Reported measurements

Al (99.8% purity) | measured | thermal conductivity 220 W/(m K)